In the laboratory, Nd2Co12P7 (P-6, polycrystal, Zr2Fe12P7 type, two-sublattice Curie-Weiss fit above 180 K, Nd moment fixed at 3.62, for Co) shows an effective paramagnetic moment of 1.09 μB.